Experimental results

Q: What unit cell has been measured for Li (Im-3m, bcc, 77 K)?
A: a = 3.5 Å.

Q: What unit cell has been measured for Nb0.6Ru0.4 (tetragonally distorted CsCl type)?
A: a = 3.134 Å, c = 3.263 Å.

Q: What unit cell has been measured for Ba0.82Ca0.18Zr0.08Ti0.92O3 (P4mm, ceramic, tetragonal, 298 K)?
A: a = 3.984 Å, c = 4.01 Å.

Task: give the experimental result for Fe2O3 (P43212, powder, γ (maghemite), tetragonal, ordered vacancies, 150 nm single-crystal spheres, c/a = 3).
Answer: unit cell a = 8.33 Å